Reported measurements

## Tl2Ba2CaCu2O8
Measured results
superconducting temperature: 110 K

## Y2C2I2
Measured results
superconducting temperature: 10.04 K

## CaAlSi
Measured results
superconducting temperature: 8 K

## Tc
Measured results
superconducting temperature: 7.78 K

## YBa2Cu3O7 (oxygen content nominal)
Measured results
superconducting temperature: 89 K

## U0.9807Th0.0193Be13 (zero field, upper of two transitions)
Measured results
superconducting temperature: 0.476 K

## YBa2Cu3O7 (film, pulsed laser deposited on biaxially textured YSZ buffer on Ni, transition width 1 K)
Measured results
superconducting temperature: 89.5 K

## Ga
Measured results
superconducting temperature: 1.1 K